Values from experiment

Q: What pressure derivative of the bulk modulus has been measured for MgO (isothermal, 298 K)?
A: 3.8.

Q: What pressure derivative of the bulk modulus has been measured for AlSb (4-coordinate)?
A: 5.3.

Task: give the experimental result for SiO2 (quartz, isothermal, third-order Birch-Murnaghan equation of state).
Answer: pressure derivative of the bulk modulus 5.99

Q: What pressure derivative of the bulk modulus has been measured for CsBr?
A: 5.4.

Task: give the experimental result for GaSb (4-coordinate).
Answer: pressure derivative of the bulk modulus 4.8

Task: give the experimental result for Cs2SO4.
Answer: pressure derivative of the bulk modulus 5.1

Task: give the experimental result for BN (P63mc, wurtzite).
Answer: pressure derivative of the bulk modulus 3.5

Q: What pressure derivative of the bulk modulus has been measured for HfO2?
A: 8.

Task: give the experimental result for GaSb (F-43m, zincblende).
Answer: pressure derivative of the bulk modulus 4.9

Task: give the experimental result for LiBr.
Answer: pressure derivative of the bulk modulus 5.68

Task: give the experimental result for Ta (Im-3m, bcc, Vinet fit with bulk modulus fixed at ultrasonic 194 GPa).
Answer: pressure derivative of the bulk modulus 3.54

Q: What pressure derivative of the bulk modulus has been measured for FeOOH (Pnma, powder, goethite, 298 K)?
A: 3.8.